Li₂CdSiS₄
Band-gap energy: 3.76 eV

lithium orthothiostannate (Li₄SnS₄)
Band-gap energy: 3.54 eV

lithium triborate
Band-gap energy: 7.78 eV

LuNiBC
Band-gap energy: 0 eV